Measured properties

PbTl2 | measured | superconducting temperature 4.05 K
Tl2Ba2Ca2Cu3O10 (ceramic, Tl-2223, tetragonal, zero resistance, as-sintered, nominal Tl1.7Ba2Ca2.3Cu3Oz) | measured | superconducting temperature 118 K
Ti0.97Rh0.03 (cubic) | measured | superconducting temperature 1 K
La1.85Sr0.15CuO4 (approximate, nominal composition, oxygen content 4+y, hole-doped) | measured | superconducting temperature 37 K
V3Si (Pm-3n, film, A15) | measured | superconducting temperature 17.6 K
Pd2.2S (quenched) | measured | superconducting temperature 1.63 K
Bi2Sr2Ca2Cu3O10 (Bi-2223) | measured | superconducting temperature 106 K
Nb3Al (arc-melted, not annealed) | measured | superconducting temperature 17.3 K
YSr2Cu3O7 (P4/mmm, 123, maximum Tc; O7-delta) | measured | superconducting temperature 63 K
Mo0.2Re0.2Ru0.2Rh0.2Pt0.2 (polycrystal, hcp, 50% resistive transition) | measured | superconducting temperature 0.82 K
B2Ir3Th (hP6 CaCu5 type) | measured | superconducting temperature 2.09 K
Y0.8Pr0.2Ba2Cu3O6.76 (ceramic, orthorhombic, onset) | measured | superconducting temperature 67.1 K
Tl2Ba2CaCu2O8 (polycrystal, 2212, slightly Tl- and Ca-deficient) | measured | superconducting temperature 105 K
V3Si (Pm-3n, A15, residual resistivity ratio 43) | measured | superconducting temperature 16.8 K
Nb0.25Mo0.75 (approximate) | measured | superconducting temperature 0.04 K
In (crystalline state) | measured | superconducting temperature 3.4 K
Sm0.33Eu0.33Gd0.33Ba2Cu3O7 (RE123, onset, melt-grown in 1% O2, oxygen-annealed, contains some 211 particles, oxygen content nominal) | measured | superconducting temperature 93.1 K
YBa2(Cu0.99Fe0.01)3O7 (ceramic, oxygen content 7-y) | measured | superconducting temperature 89 K
YBa2Cu3O6.89 (ceramic, zero resistance, sintered 24 h in O2 at 0.7 l/min) | measured | superconducting temperature 80.5 K
LiMo6S8 | measured | superconducting temperature 5 K
YBa2Cu3O7 (orthorhombic, Ortho I, maximum, oxygen deficiency x near 0) | measured | superconducting temperature 93 K
Nd1.85Ce0.15CuO4 (slightly oxygen-deficient) | measured | superconducting temperature 18 K
Tl2Ba2Ca2Cu3O10 (Tl 2-2-2-3) | measured | superconducting temperature 110 K
CeCu2Si2 (stoichiometric composition, average of many samples) | measured | superconducting temperature 0.5 K